Reported measurements

composition	core-level binding energy (experimental) [eV]
Tb (5s, for Tb)	40
MoS2 (powder, 3d5/2, for Mo)	228.78
K2RuCl6 (3d5/2, for Ru)	282.4
Ca5(PO4)3(OH) (film, hydroxyapatite, 1s, main component, C 1s at 284.6 eV, for O)	530.7
Fe4(P2O7)3 (O 1s, C 1s reference 285 eV, for O)	531.6
Er (4s, exchange-split, for Er)	449.8
Dy2O3 (3d3/2, for Dy)	1332
HfO2 (4f, ionization energy from vacuum level, lower-energy peak, for Hf)	25
Cr2O3 (1s, for O)	530.7
Na (1s, relative to Fermi level, for Na)	1071.5
Cs2O4 (O 1s, average of database entries, for O)	530.5
PrBa0.5Sr0.5Co2O5 (Pm-3m, cubic perovskite, 3d5/2; oxygen content 5+delta; one value for Ba-deficient series x=0-0.08, for Ba)	779.5